[experimental] Ne (solid, solid at triple point, drift): electron mobility = 600 cm²/(V s)